| compound | activation energy of diffusion [eV], measured |
|---|---|
| Ag (dilute impurity, for In) | 1.76 |
| In (for Au) | 0.292 |